Reported measurements

[measured] YbFeO3: unit cell = a = 5.233 Å, b = 5.557 Å, c = 7.57 Å
[measured] CrP (powder, MnP type, 81 K): unit cell = a = 5.348 Å, b = 3.109 Å, c = 5.997 Å
[measured] GdNi4B (P6/mmm, 298 K): unit cell = c = 6.96 Å
[measured] Ho (hcp): unit cell = a = 3.577 Å, c = 5.616 Å
[measured] CeSi2 (I41/amd, ThSi2 type): unit cell = a = 4.175 Å
[measured] Tl0.5Pb1.75GeS4 (cubic): unit cell = a = 14.201 Å
[measured] NaCuF3: unit cell = a = 5.391 Å, b = 5.552 Å, c = 7.928 Å
[measured] SrSi2 (P4132, SrSi2 type, cubic): unit cell = a = 6.535 Å
[measured] Nd3Sr4Na3(PO4)6F2 (P63/m, apatite): unit cell = a = 9.638 Å, c = 7.168 Å
[measured] Pb2P2S6 (monoclinic): unit cell = c = 11.346 Å
[measured] RhCr3N (Pm-3m, cubic antiperovskite): unit cell = a = 3.854 Å
[measured] Li9Al3(P2O7)3(PO4)2 (trigonal): unit cell = a = 9.553 Å, c = 13.492 Å
[measured] Cs2CO3: unit cell = a = 6.126 Å, b = 10.277 Å, c = 8.148 Å
[measured] Ba10(PO4)6(OH)2 (P63/m, powder, apatite): unit cell = a = 10.15 Å, c = 7.69 Å
[measured] MgAl2(SO4)4(H2O)22 (pickeringite): unit cell = a = 6.184 Å, b = 24.27 Å, c = 21.23 Å
[measured] NaWO3 (perovskite, cubic or pseudocubic perovskite cell): unit cell = a = 3.862 Å
[measured] Bi2MoO6 (γ, koechlinite): unit cell = b = 16.215 Å
[measured] Co2.71Fe0.29Sn2S2 (trigonal, hexagonal axes): unit cell = a = 5.367 Å, c = 13.195 Å
[measured] BaFe12O19 (P63/mmc, magnetoplumbite, M, 298 K): unit cell = a = 5.9 Å, c = 23.2 Å
[measured] Eu2Ba6Al8Si36 (Pm-3n, type I clathrate): unit cell = a = 10.495 Å
[measured] Ca2Al(OH)6Cl(H2O)2 (R-3c, Friedel's salt, R-3c): unit cell = a = 5.724 Å, c = 46.689 Å
[measured] Nd6CdGe2S14 (rhombohedral): unit cell = c = 5.696 Å
[measured] Ce3Te4 (I-43d, Th3P4 type): unit cell = a = 9.542 Å
[measured] LaNiMg2 (MgCuAl2 type): unit cell = c = 8.354 Å